compound, source, work function [eV]
"Nd (P63/mmc, approximately A3 (hexagonal))", experimental, 3.3
Te, experimental, 4.76
Ga (clean surface in vacuum), experimental, 4.28
BaO (thermionic), experimental, 1.2
"BiOBr (powder, as-synthesised nanoflower powder)", experimental, 3.79
"W (Im-3m, (111) face, bcc)", experimental, 4.4
"W ((111) face, clean surface)", experimental, 4.47
Ag (approximate), experimental, 4.6
Os ((0001) face), experimental, 5.59
"Ba (polycrystal, averaged literature data)", experimental, 2.49
"LaB6 ((110) face, effective work function, bulk B/La = 5.86, 1600 K)", experimental, 2.64
"Cr2O3 (approximate, Cr-deficient, p-type)", experimental, 5